## MnTe (hexagonal, for Mn)
Experimental results
ordered moment: 4.6 μB

## GeCo2O4 (spinel, for Co)
Experimental results
ordered moment: 3.2 μB

## TmTiO3 (polycrystal, antiparallel to Tm moments, for Ti)
Experimental results
ordered moment: 0.7 μB

## Mn3.5Co0.5N (Pm-3m, powder, antiperovskite, Mn(I), 3c site, canted antiferromagnetic phase, for Mn, 130 K)
Experimental results
ordered moment: 1.7 μB